compound & method & density [g/cm³] \\
\hline
Rb (291 K) & experiment & 1.522 \\